Measured properties

Researchers measured ZnS (film, sputtered polycrystalline film, mixed cubic and hexagonal, visible range) and found that its refractive index is 2.3.
Researchers measured AlPO4(H2O)2 (at 589 nm, least principal value) and found that its refractive index is 1.6.
Researchers measured CuSeO3(H2O)2 (P212121, at 589 nm, chalcomenite, least principal value) and found that its refractive index is 1.7.
Researchers measured NaF (at 656 nm, 298 K) and found that its refractive index is 1.3.
When CaSO4(H2O)2 (at 589 nm, gypsum, greatest principal value, 287 K) is measured, the refractive index is 1.5.
Researchers measured SiO2 (amorphous, infrared) and found that its refractive index is 1.4.
When HfO2 (film, at 1000 nm) is measured, the refractive index is 2.
Researchers measured CsYb(SO4)2(H2O)4 (P21/c, at 665 nm, middle principal value) and found that its refractive index is 1.5.
Researchers measured AlOOH (at 589 nm, diaspore (α), least principal value) and found that its refractive index is 1.7.
Researchers measured NaAl3(PO4)2(OH)4 (at 589 nm, brazilianite, biaxial crystal) and found that its refractive index is 1.6.
When PbS (at 10000 nm) is measured, the refractive index is 4.
When Be3Al2Si6O18 (at 589 nm, beryl, least principal value) is measured, the refractive index is 1.6.
Researchers measured Ca2FeSiAlO7 (at 589 nm, iron gehlenite (melilite group), along c) and found that its refractive index is 1.7.
When CaCO3 (at 589 nm, uniaxial negative polymorph, in the basal plane) is measured, the refractive index is 1.7.
Researchers measured KH2PO4 (at 579.065 nm, tetragonal, in the basal plane) and found that its refractive index is 1.5.
Researchers measured SiO2 (amorphous, at 300 nm, fused quartz) and found that its refractive index is 1.5.
Researchers measured ZrO2 (at 589 nm, monoclinic, greatest principal value) and found that its refractive index is 2.2.
When Ba3GeO5 (at 589 nm, tetragonal, least principal value) is measured, the refractive index is 1.9.
When NaCl (at 589 nm, 293 K) is measured, the refractive index is 1.5.
Researchers measured KHSi2O5 (at 589 nm, orthorhombic, least principal value) and found that its refractive index is 1.5.
When CdS (at 589 nm, hexagonal (6mm), in the basal plane) is measured, the refractive index is 2.5.
Researchers measured CoCO3 (at 589 nm, sphaerocobaltite, least principal value) and found that its refractive index is 1.6.
Researchers measured MgF2 (visible range) and found that its refractive index is 1.4.
When MgBeAl4O8 (at 589 nm, along c) is measured, the refractive index is 1.7.
Researchers measured NH4Cr(SO4)2(H2O)12 (at 589 nm, alum, 280 to 287 K) and found that its refractive index is 1.5.
When CaMg0.8Fe0.2SiO4 (at 589 nm, monticellite, middle principal value) is measured, the refractive index is 1.7.
Researchers measured Y2SiO5 (monoclinic, greatest principal value) and found that its refractive index is 1.8.
Researchers measured NH4H2PO4 (at 589 nm, body-centered tetragonal, along c) and found that its refractive index is 1.5.
When Mn2NaSi3O8(OH) (at 589 nm, serandite, middle principal value) is measured, the refractive index is 1.7.
Researchers measured MgF2 (film, evaporated optical coating) and found that its refractive index is 1.4.
When Ba6Ti2Nb8O30 (at 435.8 nm, along c, 298 K) is measured, the refractive index is 2.4.
When NH4H2PO4 (at 200 nm, relative to vacuum, in the basal plane, 298 K) is measured, the refractive index is 1.6.